formula, source, refractive index
InSb (at 206.6 nm), measured, 0.861
"Ge (at 10000 nm, 300 K)", measured, 4.0032
AgCl (infrared window), measured, 2
"SiO2 (amorphous, at 589 nm, quartz amorphised by fast-neutron irradiation)", measured, 1.47
"BaAl3(PO4)2(OH)5(H2O) (at 589 nm, gorceixite, along c)", measured, 1.63
"NaClO3 (P213, at 589 nm, G0_3)", measured, 1.5131
"Sm4(SiO4)3 (at 589 nm, middle principal value)", measured, 1.86
"CaMnSiO4 (at 589 nm, glaucochroite, least principal value)", measured, 1.686
"GaN (F-43m, at 413 nm, zincblende)", measured, 2.5
"LiNbO3 (at 633 nm, virgin z-cut crystal, TE polarisation, in the basal plane)", measured, 2.2867
"Pt(NH3)2(NO2)Br (isomer with NH3 trans to NH3, greatest principal value)", measured, 1.849
TlCl, measured, 2.4
"NaBeSi3O7(OH) (C2/c, at 589 nm, eudidymite, middle principal value)", measured, 1.546
"Rb2Cu(SO4)2(H2O)6 (at 434 nm, middle principal value)", measured, 1.5013
"Mn2Al3Si5AlO18 (at 589 nm, cordierite, least principal value)", measured, 1.537
"Fe2O3 (at 589 nm, haematite, mean of highest and lowest indices)", measured, 3